Experiments find that ZrB has a superconducting temperature of 3.4 K.
Experiment gives HgBa2CuO4 (oxygen content 4+delta) a superconducting temperature of 94 K.